Measured properties

## Zn4Si2O7(OH)2(H2O) (hemimorphite, single observed shear mode, near b-c plane; along = direction cosines, along [0.024,-0.259,0.966], 298 K)
Experimental results
transverse speed of sound: 2460 m/s

## In (polarised [010], from elastic constants and density, along [100])
Experimental results
transverse speed of sound: 1290 m/s

## NaCN (Fm-3m, cubic, NaCl type (NaCN I), along [111], 413 K)
Experimental results
transverse speed of sound: 1740 m/s

## V (Im-3m, polycrystal, bcc)
Experimental results
transverse speed of sound: 2800 m/s

## Si (Fd-3m, diamond, slow transverse mode, along [110], 298 K)
Experimental results
transverse speed of sound: 4660 m/s